Values from experiment

Si (amorphous, film, hydrogenated, 12% H2, glow discharge in silane) was studied experimentally, and its optical gap equals 1.7 eV.
Zn0.9V0.1O (P63mc, film, wurtzite, nominal composition, c-axis oriented, optical transmission) was studied experimentally, and its optical gap equals 3.3 eV.
Si0.70Ge0.30 (amorphous, film, hydrogenated amorphous alloy) was studied experimentally, and its optical gap equals 1.5 eV.
As measured, CuCrO2 (film, delafossite, undoped, CVD) is found to have an optical gap of 3.2 eV.
As measured, Y0.3Hf0.85O2.15 (cubic, approximate, d-state gap, 15 mol% Y2O3, ellipsometry and optical transmission) is found to have an optical gap of 5.8 eV.
ZnO (P63mc, film, wurtzite, electrodeposited, annealed at 380 C for 1 h) was studied experimentally, and its optical gap equals 3.3 eV.
As measured, WO3 (film, monoclinic, anodic film crystallized at 350 °C in argon, non-direct transitions, photocurrent spectroscopy, 298 K) is found to have an optical gap of 2.8 eV.
As measured, AgBr (powder, UV-vis diffuse reflectance, 298 K) is found to have an optical gap of 2.4 eV.